Experimental results

GeO2 (C8, quartz type) | experimental | unit cell a = 4.97 Å, c = 5.65 Å
BaSc0.5Ta0.5O3 (perovskite, cubic or pseudocubic cell) | experimental | unit cell a = 4.12 Å
NpSb (Fm-3m, NaCl type) | experimental | unit cell a = 6.252 Å
Mo3Al2C (β-Mn type, cubic, nominal composition) | experimental | unit cell a = 6.865 Å
CdPbF6 (R-3c, VF3 type, 298 K) | experimental | unit cell a = 5.36 Å, c = 15.09 Å
Al2Si4O10(OH)2 (pyrophyllite 1Tc, triclinic cell) | experimental | unit cell a = 5.16 Å, b = 8.966 Å, c = 9.347 Å
ThS2 (C23) | experimental | unit cell a = 7.267 Å, b = 4.273 Å, c = 8.615 Å
Al2SiO5 (kyanite) | experimental | unit cell a = 7.126 Å, b = 7.852 Å, c = 5.575 Å